Measured properties

- LaVO3 (perovskite): magnetic order (experimental) antiferromagnetic